Measurements on Ag2CdGeS4 (Pmn21, orthorhombic, Pmn2_1) yield a density of 4.8334 g/cm³.

Measurements on Ba4LaGe3SbSe13 (calculated from X-ray cell) yield a density of 5.27 g/cm³.

Measurements on PuSb (fcc) yield a density of 9.86 g/cm³.

Measurements on CoP2 (P21/c, monoclinic, 300 K) yield a density of 5.08 g/cm³.

Measurements on PbO (litharge) yield a density of 9.3 g/cm³.

By experiment, one obtains for Nb4Si (hexagonal, theoretical density) a density of 8.01 g/cm³.

By experiment, one obtains for CaF2 (160 K) a density of 3.2017 g/cm³.

By experiment, one obtains for Pb5Ge3O11 (trigonal, bulk density) a density of 7.39 g/cm³.